Reported measurements

In the laboratory, SnO2 (298 K) shows a static permittivity of 13.

According to lab measurements, La5AlTi3O15 (ceramic, microwave frequency) has a static permittivity of 33.

According to lab measurements, Ba3ZnNb2O9 (ceramic, microwave, sintered with copper borate aid at 900 C) has a static permittivity of 36.

In the laboratory, Ba0.6Sr0.4TiO3 (film, 1 mol% Mg-doped, at 9.489 GHz, zero bias, on MgO(100)) shows a static permittivity of 411.

According to lab measurements, Ca4.75Ni0.25Ta2TiO12 (ceramic, at microwave frequency (about 4 GHz)) has a static permittivity of 35.

According to lab measurements, K0.47Na0.53NbO3 (clamped (constant strain), poled along pseudocubic [001], along a) has a static permittivity of 2162.

In the laboratory, MgTe2O5 (ceramic, at 5.3 GHz) shows a static permittivity of 10.5.

According to lab measurements, ZnO (along c) has a static permittivity of 8.8.